Laboratory data

According to lab measurements, Sb2Se3 (film, stoichiometric film deposited at 500 C substrate temperature, transmission and reflection spectra) has an optical gap of 1.2 eV.

In the laboratory, Cu2O (film, cuprite, direct, chemically deposited, as prepared) shows an optical gap of 2.1 eV.